Values from experiment

Researchers measured PbTiO3 (P4mm, tetragonal perovskite, for Ti-O, 298 K) and found that its bond length is 1.766 Å.
When Bi2S3 (bismuthinite, shortest, five-coordinated Bi site, for Bi-S) is measured, the bond length is 2.54 Å.
Researchers measured Ba3Al3P5 (R-3c, Ba1-P3 bond, shorter of two, for Ba-P) and found that its bond length is 3.361 Å.
Researchers measured Mg3(Ce(NO3)6)2(H2O)24 (N-O(1), metal-coordinated oxygen of one nitrate, for N-O) and found that its bond length is 1.27 Å.
When Zn3(BO3)2 (C2/c, monoclinic, Zn(1)-O(2), for Zn-O) is measured, the bond length is 1.928 Å.
Researchers measured NaAlSi2O6 (jadeite (clinopyroxene), mean of 4 bonds, T site, for Si-O) and found that its bond length is 1.625 Å.
When Mg2SiO4 (Pnma, forsterite, Si-O(1) bond, for Si-O, 803 K) is measured, the bond length is 1.611 Å.
Researchers measured Ba3(PO4)2 (12-coordinated Ba1 site, shorter of two sets of 6 O, for Ba-O) and found that its bond length is 2.8 Å.
Researchers measured Cu2.76Mo6S8 (R-3, rhombohedral, shortest distance from M atom in site 1, for Cu-S) and found that its bond length is 2.347 Å.
Researchers measured SrF2 (Fm-3m, fluorite, mean over 8-fold cation site, all equal, for Sr-F) and found that its bond length is 2.511 Å.
Researchers measured K3V(NCS)6(H2O)12 (mean V-N distance, for V-N) and found that its bond length is 2.044 Å.
Researchers measured CeAs (Fm-3m, NaCl type (B1), for Ce-As) and found that its bond length is 3.03 Å.
Researchers measured YSb (six-coordinate structure, for Y-Sb) and found that its bond length is 3.08 Å.
When Zn(N3)2(NH3)2 (to terminal azide N, for Zn-N) is measured, the bond length is 1.99 Å.
When AlO(OH) (Pnma, diaspore, shortest Al-O distance, for Al-O) is measured, the bond length is 1.85 Å.
Researchers measured Ga2O3 (β, mean, tetrahedral Ga site, for Ga-O) and found that its bond length is 1.841 Å.
Researchers measured Tm (cph, for Tm-Tm) and found that its bond length is 3.48 Å.
When EuBa2Cu3O7 (Pmmm, orthorhombic, Ba-O(1) bond, for Ba-O) is measured, the bond length is 2.756 Å.
Researchers measured PdPS (Pbcn, PdPS type, orthorhombic, for P-P) and found that its bond length is 2.21 Å.
Researchers measured LaCo2Si2 (I4/mmm, ThCr2Si2 type, for Co-Si) and found that its bond length is 2.351 Å.
Researchers measured Xe (solid, for Xe-Xe) and found that its bond length is 4.33 Å.
When CaAl2Si2O8 (anorthite, mean of tetrahedron, site 0000, for Si-O) is measured, the bond length is 1.615 Å.
Researchers measured CdI2 (P-3m1, CdI2 type, for Cd-I) and found that its bond length is 3 Å.
Researchers measured BaTiO3 (perovskite, Ti at octahedron centre, for Ti-O) and found that its bond length is 2.005 Å.
Researchers measured BN (P63/mmc, hexagonal, intralayer, for B-N, in the basal plane) and found that its bond length is 1.445 Å.
When Zn5(OH)8(NO3)2(H2O)2 (C2/m, tetrahedral Zn(3)-OH, two bonds, for Zn-O) is measured, the bond length is 1.937 Å.
When Yb5Co4Ge10 (P4/mbm, Sc5Co4Si10 type, Ge1-Ge1 sites, shortest Ge-Ge, for Ge-Ge, 296 K) is measured, the bond length is 2.462 Å.
Researchers measured NaO3 (within the ozonide ion, for O-O) and found that its bond length is 1.353 Å.
Researchers measured Bi3Mn4O12(NO3) (P3, powder, Bi(1)-O(4), longer bonds of octahedron, for Bi-O) and found that its bond length is 2.41 Å.
When BGe0.3Mo1.7 (Fddd, Mg2Cu type, for B-B) is measured, the bond length is 2.27 Å.
When Na0.855K0.045Ba0.1Nb0.9Ti0.1O3 (ceramic, tetragonal, for Na-O) is measured, the bond length is 2.7901 Å.
When MgNH4PO4(H2O)6 (Pmn21, struvite, P-O(2), for P-O) is measured, the bond length is 1.542 Å.